{"formula": "Mg (100 K)", "source": "measured", "linear thermal expansion coefficient [10⁻⁶/K]": 15.6}
{"formula": "Mn (β)", "source": "measured", "linear thermal expansion coefficient [10⁻⁶/K]": 24.9}
{"formula": "Rh (161 to 198 K)", "source": "measured", "linear thermal expansion coefficient [10⁻⁶/K]": 7.46}
{"formula": "Zn (hexagonal, along c, 293 to 673 K)", "source": "measured", "linear thermal expansion coefficient [10⁻⁶/K]": 59}
{"formula": "Zn (P63/mmc, hcp, 600 K)", "source": "measured", "linear thermal expansion coefficient [10⁻⁶/K]": 34.2}
{"formula": "Co (P63/mmc, polycrystal, hcp, 400 K)", "source": "measured", "linear thermal expansion coefficient [10⁻⁶/K]": 14.4}
{"formula": "Ti (β, 1600 K)", "source": "measured", "linear thermal expansion coefficient [10⁻⁶/K]": 13.5}
{"formula": "Au (1200 K)", "source": "measured", "linear thermal expansion coefficient [10⁻⁶/K]": 19.1}